Reported measurements

According to lab measurements, CuGaS2 has a spin-orbit splitting of the valence band of 0 eV.

In the laboratory, AlAs (F-43m, zincblende, 0 K) shows a spin-orbit splitting of the valence band of 0.28 eV.

In the laboratory, ZnSe (80 K) shows a spin-orbit splitting of the valence band of 0.4 eV.

In the laboratory, CdGeAs2 (300 K) shows a spin-orbit splitting of the valence band of 0.33 eV.

According to lab measurements, InP (F-43m, zinc blende, 4.2 K) has a spin-orbit splitting of the valence band of 0.11 eV.

In the laboratory, ZnTe (F-43m, zincblende) shows a spin-orbit splitting of the valence band of 0.92 eV.

According to lab measurements, ZnSe (F-43m, zincblende) has a spin-orbit splitting of the valence band of 0.4 eV.

In the laboratory, ZnS (cubic, 80 K) shows a spin-orbit splitting of the valence band of 0.067 eV.